compound, source, optical gap [eV]
"Bi2O2(OH)(NO3) (Cmc21, powder, orthorhombic, hydrothermal, precursor pH 1.22, UV-vis diffuse reflectance)", measured, 3.24